Experimental results

formula, source, unit cell
CaRuO3 (post-perovskite (CaIrO3 type)), experimental, "a = 3.115 Å, b = 9.827 Å, c = 7.296 Å"
Na8Eu2(Si2Te6)2, experimental, a = 7.648 Å
"Pb3MgNb2O9 (film, tetragonally distorted perovskite, out-of-plane, strained MOCVD film on SrTiO3 or SrRuO3/SrTiO3)", experimental, c = 4.06 Å
"YBa2Cu3O6.19 (tetragonal, annealed in vacuum)", experimental, "a = 3.859 Å, c = 11.8 Å"
CaTiO3 (orthorhombic perovskite type), experimental, "a = 5.381 Å, b = 7.645 Å, c = 5.443 Å"
CdSiO3 (monoclinic), experimental, "a = 15.04 Å, b = 7.1 Å, c = 6.96 Å"
"Fe(SO4)(OH)(H2O)5 (R-3, fibroferrite, natural mineral)", experimental, "a = 24.199 Å, c = 7.648 Å"
"MnP4 (triclinic 6-layer (6L), 298 K)", experimental, "a = 16.347 Å, b = 5.847 Å, c = 5.108 Å"
BaInF5 (SrFeF5 type), experimental, "a = 7.593 Å, b = 7.718 Å, c = 15.575 Å"
"CuAsSe2 (film, sphalerite)", experimental, a = 5.75 Å
"YNiBN (powder, tetragonal)", experimental, "a = 3.478 Å, c = 7.573 Å"
Sr3TiSi4O12(OH)(H2O)2 (monoclinic), experimental, "a = 10.958 Å, b = 7.778 Å, c = 7.799 Å"
"TlCaBa2Cu2O7 (Tl-1122, tetragonal, nominal oxygen content, not determined)", experimental, c = 12.7 Å
"Au61.2Sn24.3Ca14.5 (2/1 approximant, Tsai-type)", experimental, a = 24.37 Å
InAs (300 K), experimental, a = 6.06 Å
Ca5Al2Sb6 (Ca5Ga2As6 type), experimental, "a = 14.07 Å, b = 12.09 Å, c = 4.46 Å"